Measurements on Nb (calorimetric) yield a Debye temperature of 252 K. Measurements on Yb (elastic, 0 K) yield a Debye temperature of 117 K. By experiment, one obtains for KCl (from measurements near half the Debye temperature) a Debye temperature of 240 K. By experiment, one obtains for TaSi2 (from fit to resistivity curve, along [0001], resistivity) a Debye temperature of 366 K. Measurements on AgBr (chosen to fit specific heat at 100-300 K, calorimetric, 100 to 300 K) yield a Debye temperature of 144 K. Measurements on TlCl (Pm-3m, CsCl type, 293 K) yield a Debye temperature of 139 K. Measurements on CuCl (γ, cubic) yield a Debye temperature of 164 K. By experiment, one obtains for RbI a Debye temperature of 115 K. Measurements on Hf (calorimetric, 9.16 K) yield a Debye temperature of 237 K. By experiment, one obtains for KF (low-temperature limit, near 0 K, calorimetric) a Debye temperature of 336 K. Measurements on Ce (from heat capacity near T = half theta, calorimetric) yield a Debye temperature of 110 K. Measurements on TaS2 (1T, quenched with excess S; from T^3 term, counting one atom per mole, calorimetric) yield a Debye temperature of 165 K. By experiment, one obtains for Pr (at T about half the Debye temperature, calorimetric) a Debye temperature of 120 K. By experiment, one obtains for Al64Cu20Ru15Si1 (icosahedral quasicrystal, Mackay-type, calorimetric) a Debye temperature of 485 K. Measurements on K (from data near half the Debye temperature, calorimetric) yield a Debye temperature of 100 K. By experiment, one obtains for Zr3RhH5.5 (amorphous, made by hydriding amorphous Zr3Rh, calorimetric) a Debye temperature of 347 K.